Values from experiment

formula, source, elastic constant C11 [GPa]
Sn (diamond), lab-measured, 69
"CdTe (F-43m, zincblende)", lab-measured, 56
"Ti (P63/mmc, hcp, 298 K)", lab-measured, 162
"Fe2SiO4 (fayalite (olivine), 298 K)", lab-measured, 266
Mg0.8Fe0.2SiO3 (orthorhombic (bronzite)), lab-measured, 229
"TiO2 (P42/mnm, rutile)", lab-measured, 280
"CdTe (cubic, 298 K)", lab-measured, 54
"Mg2SiO4 (forsterite, adiabatic)", lab-measured, 329
"Cd (hexagonal, isothermal, 293 K)", lab-measured, 121
"HfN (Fm-3m, rock salt)", lab-measured, 679
BaF2 (300 K), lab-measured, 90
"Si (Fd-3m, diamond)", lab-measured, 168